formula, source, bond length [Å]
HgSe (for Hg-Se), measured, 2.62
"SrHfO3 (Pm-3m, perovskite, for Sr-O)", measured, 2.88
"LiNH2BH3 (Pbca, β, Li2 site, for Li-N)", measured, 2.04
"Ce (Im-3m, δ (bcc, A2), for Ce-Ce, 1040 K)", measured, 3.553
"AlCs6Sb3 (P21/m, for Al-Sb)", measured, 2.651
"KH2PO4 (high-temperature tetragonal, for O-H, 132 K)", measured, 1.07
"XeF2(IF5) (I4/m, apical F of IF5 pyramid, for I-F)", measured, 1.817
"CsCl (Pm-3m, CsCl type, 8-coordinated Cs, for Cs-Cl, 298 K)", measured, 3.57
"Li6WO6 (Immm, for W-O)", measured, 2.04
"YBa2Cu3O6.96 (Pmmm, powder, orthorhombic, Cu1-O4 bond, for Cu-O, 120 K)", measured, 1.838
"BaIrO3 (C2/c, powder, 6H, mean of Ir1O6 corner-sharing octahedron, for Ir-O)", measured, 1.99
"VS4 (C2/c, VS4 type, monoclinic I2/c, shortest of eight V-S distances, for V-S)", measured, 2.387
"KThP3O10 (bridging O, one of four distinct bonds, for P-O)", measured, 1.65
"AlN (P63mc, wurtzite, three equivalent basal bonds, for Al-N)", measured, 1.885
GdFe2 (for Gd-Gd), measured, 3.2
Cu2(OH)3Br (for Cu-O), measured, 1.97